Experiment gives LiNbO3 (R3c, r13) a Pockels coefficient of 10 pm/V.
Experiments find that CdS (298 K) has a Pockels coefficient of 5.5 pm/V.
Experiments find that Sr0.6Ba0.4Nb2O6 (at 633 nm, r33, sign not determined) has a Pockels coefficient of 237 pm/V.
Experiments find that LiNbO3 (at 633 nm, r22, unclamped, absolute value, congruent, 0.625 mol% ZrO2, 298 K) has a Pockels coefficient of 6.1 pm/V.
Experiment gives NH4H2PO4 (r63, clamped) a Pockels coefficient of 5.4 pm/V.
Experiment gives LiNbO3 (trigonal, r33) a Pockels coefficient of 30.9 pm/V.
Experiments find that GaAs (at 1150 nm, r41, unclamped, Cr-doped, strongly intensity dependent) has a Pockels coefficient of 1.43 pm/V.
Experiments find that BaB2O4 (at 632.8 nm, β, r22, clamped) has a Pockels coefficient of 2.1 pm/V.
Experiments find that Bi12SiO20 (at 510 nm, r41, clamped) has a Pockels coefficient of 3.7 pm/V.
Experiment gives Sr0.75Ba0.25Nb2O6 (effective transverse coefficient r_c) a Pockels coefficient of 1400 pm/V.
Experiment gives LiNbO3 (r22) a Pockels coefficient of 5.61 pm/V.
Experiments find that LiTaO3 (at 633 nm, r51, high frequency, clamped) has a Pockels coefficient of 20 pm/V.
Experiment gives CdS (at 3390 nm, r33, unclamped) a Pockels coefficient of 2.9 pm/V.
Experiments find that LiNbO3 (at 632.8 nm, r13, unclamped, congruent Li/Nb=0.972) has a Pockels coefficient of 10.1 pm/V.
Experiments find that ZnS (P63mc, at 630 nm, wurtzite, r13, clamped, magnitude; sign opposite to r33) has a Pockels coefficient of 0.92 pm/V.
Experiments find that ZnTe (at 590 nm, cubic (-43m), r41, unclamped) has a Pockels coefficient of 4.55 pm/V.
Experiments find that K2S2O6 (at 546 nm, r11, unclamped) has a Pockels coefficient of 0.26 pm/V.
Experiments find that RbTiOPO4 (KTP type, r13, unclamped) has a Pockels coefficient of 10.9 pm/V.
Experiments find that GaAs (at 10600 nm, r41 = r52 = r63, low frequency) has a Pockels coefficient of 1.51 pm/V.
Experiments find that KH2PO4 (at 500 nm, r63) has a Pockels coefficient of 10.5 pm/V.
Experiment gives LiTaO3 (at 633 nm, r33, high frequency, clamped) a Pockels coefficient of 33 pm/V.
Experiment gives CdS (at 633 nm, r51) a Pockels coefficient of 1.6 pm/V.
Experiments find that GaAs (at 1000 nm, r14) has a Pockels coefficient of 1.2 pm/V.
Experiments find that LiNbO3 (effective coefficient rc) has a Pockels coefficient of 19 pm/V.